Laboratory data

## Y3Al5O12
Experimental results
shear modulus: 113 GPa

## Nd (polycrystal, 300 K)
Experimental results
shear modulus: 18.5 GPa

## PbS (galena, isotropic average from single-crystal constants, 298 K)
Experimental results
shear modulus: 31.9 GPa

## Co
Experimental results
shear modulus: 82.6 GPa

## SiC (listed among synthetic fibers, 296 K)
Experimental results
shear modulus: 169 GPa

## KBr0.765I0.235 (Fm-3m, rock salt, Hill average of single-crystal constants, 300 K)
Experimental results
shear modulus: 7.32 GPa

## TiB2 (ceramic)
Experimental results
shear modulus: 237 GPa

## KMgF3 (Pm-3m, cubic perovskite)
Experimental results
shear modulus: 47 GPa

## SrF2 (polycrystal, cubic, isotropic average from single-crystal data, 293 K)
Experimental results
shear modulus: 35 GPa

## Cd (in the basal plane)
Experimental results
shear modulus: 24.6 GPa

## CdI2 (P-3m1, CdI2 type, Hill average from single-crystal constants, 298 K)
Experimental results
shear modulus: 8.51 GPa

## Mg1.86Fe0.14SiO4 (olivine, isotropic average, 298 K)
Experimental results
shear modulus: 79.1 GPa